Laboratory data

As measured, Na3AlF6 (cryolite, cubic, below 880 C; Na and F ions may both contribute, 833 to 1153 K) is found to have an activation energy of ionic conduction of 28 kcal/mol.